{"formula": "Fe0.53Al0.47 (Pm-3m, B2, activation enthalpy)", "source": "lab-measured", "vacancy migration energy [kJ/mol]": 169}
{"formula": "KCl (approximate, for K)", "source": "lab-measured", "vacancy migration energy [kJ/mol]": 75}
{"formula": "CoO (singly ionised cation vacancies, from chemical diffusion coefficient, for Co, 1273 to 1523 K)", "source": "lab-measured", "vacancy migration energy [kJ/mol]": 102.58}
{"formula": "La0.75Sr0.25FeO3 (oxygen-deficient, activation energy of vacancy diffusion, for O)", "source": "lab-measured", "vacancy migration energy [kJ/mol]": 114}
{"formula": "AgCl (for Ag)", "source": "lab-measured", "vacancy migration energy [kJ/mol]": 28}